Experimental results

Q: What monoclinic angle β has been measured for F (α, mC8, below -227.6 C)?
A: 102.17 °.

Q: What monoclinic angle β has been measured for BaTi2O5 (monoclinic)?
A: 103 °.

Task: give the experimental result for La0.925Eu0.05Bi0.025(BO2)3 (powder, α, monoclinic).
Answer: monoclinic angle β 93.555 °

Task: give the experimental result for Na2Nb4O11 (monoclinic, C2/c).
Answer: monoclinic angle β 106.22 °